Measurements on Ni6Co2(CO3)(OH)16(H2O)4 (comblainite) yield a density of 3.05 g/cm³. By experiment, one obtains for Sb (initial density of shock-test samples) a density of 6.69 g/cm³. By experiment, one obtains for HgBr2 (orthorhombic) a density of 6.053 g/cm³. Measurements on Ca2Mg5Si8O22(OH)2 (C2/m, tremolite) yield a density of 2.98 g/cm³. Measurements on PbS (Fm-3m, galena, at STP) yield a density of 7.597 g/cm³. Measurements on NaBiO3 (given as relative density) yield a density of 6.5 g/cm³. By experiment, one obtains for Re a density of 21.18 g/cm³. Measurements on Al2Si2O5(OH)4 (kaolin) yield a density of 2.6 g/cm³. By experiment, one obtains for BaSO4 (barite, from specific gravity) a density of 4.4 g/cm³. Measurements on IrAs2 (P21/c, 300 K) yield a density of 10.86 g/cm³. Measurements on CaTiSiO5 (P21/c, titanite, calculated from unit cell, pure composition) yield a density of 3.52 g/cm³. Measurements on Y3Al5O12 (Ia-3d, garnet) yield a density of 4.5 g/cm³. Measurements on BaTiO3 (tetragonal perovskite) yield a density of 6.08 g/cm³. Measurements on LiKSO4 (P63) yield a density of 2.393 g/cm³. Measurements on BaGeF6 yield a density of 4.56 g/cm³. Measurements on IrB0.9 yield a density of 17.3 g/cm³. By experiment, one obtains for PbSO4 (Pnma, anglesite, native mineral) a density of 6.329 g/cm³. By experiment, one obtains for Nd (α (hcp), 298 K) a density of 7.003 g/cm³. By experiment, one obtains for ZnI2 (hexagonal) a density of 4.74 g/cm³. Measurements on K2Pd(NO3)4 (P21/c, X-ray density from cell) yield a density of 2.479 g/cm³. Measurements on Li2BeSiO4 (liberite) yield a density of 2.688 g/cm³. Measurements on SnO2 (P42/mnm, polycrystal, tetragonal, minority phase in sintered SnTe pellet) yield a density of 6.898 g/cm³. Measurements on FeO(OH) (goethite) yield a density of 4.3 g/cm³. By experiment, one obtains for Pu (α, 298 K) a density of 19.7 g/cm³.